According to lab measurements, CrF3 (distorted ReO3 type, for Cr) has an ordered moment of 3 μB.
In the laboratory, Er (ferromagnetic c-axis component of conical spiral structure, not total moment, for Er, along c, 4.2 K) shows an ordered moment of 7.6 μB.
According to lab measurements, USb (NaCl type, for U) has an ordered moment of 2.8 μB.
According to lab measurements, Mn4N0.80 (ε, corner site Mn I (0,0,0), for Mn, 77 K) has an ordered moment of 3.3 μB.
In the laboratory, Mn3Zn0.99N (polycrystal, antiperovskite, M_PTE phase, Mn I site, for Mn, 90 K) shows an ordered moment of 2.32 μB.
In the laboratory, FeTe (approximate, for Fe) shows an ordered moment of 2.3 μB.
According to lab measurements, BaFeF4 (Cmc21, for Fe, 4.2 K) has an ordered moment of 4.1 μB.
In the laboratory, DyMn2Ge2 (for Dy) shows an ordered moment of 10.2 μB.